Measured properties

As measured, Na (room temperature fit, calorimetric, 298 K) is found to have a Debye temperature of 150 K.
Fe (from Mössbauer recoil-free fraction) was studied experimentally, and its Debye temperature equals 490 K.
As measured, LaFe4As12 (Debye term for 16 Fe4As12 atoms, with separate Einstein term for La, calorimetric) is found to have a Debye temperature of 373 K.
As measured, (La0.9Ba0.1)2CuO4 (nominal O4, calorimetric) is found to have a Debye temperature of 330 K.
MgO was studied experimentally, and its Debye temperature equals 950 K.
Ge was studied experimentally, and its Debye temperature equals 376 K.
Ce (α, at 0 K, calorimetric) was studied experimentally, and its Debye temperature equals 179 K.
CsCl (Pm-3m, CsCl structure, near 0 K, calorimetric, 0 K) was studied experimentally, and its Debye temperature equals 174 K.
As measured, Si (approximate value) is found to have a Debye temperature of 630 K.
Dy was studied experimentally, and its Debye temperature equals 157 K.
SN (P21/c, (SN)x polymer, approximate, from T^3 term at 1.5-10 K, calorimetric) was studied experimentally, and its Debye temperature equals 170 K.
NbC0.961 (calorimetric) was studied experimentally, and its Debye temperature equals 604 K.
Hf (low-temperature limit, calorimetric, 0 K) was studied experimentally, and its Debye temperature equals 252 K.
Au (calorimetric) was studied experimentally, and its Debye temperature equals 162.3 K.
RbBr (from low-temperature T^3 dependence, calorimetric) was studied experimentally, and its Debye temperature equals 131 K.
N (solid, effective value at T near half the Debye temperature, calorimetric) was studied experimentally, and its Debye temperature equals 70 K.